Experimental results

C (Fd-3m, film, diamond, boron-doped, oxidised surface, with Pt) | measured | Schottky barrier for holes 2 eV
Si (p-type Si, not corrected for image force, with Yb) | measured | Schottky barrier for holes 0.77 eV
Ge ((100) face, effective barrier, As implanted after germanidation, segregated at interface by 500 C anneal, with NiGe, 298 K) | measured | Schottky barrier for holes 0.52 eV
HgI2 (with Pd) | measured | Schottky barrier for holes 1.1 eV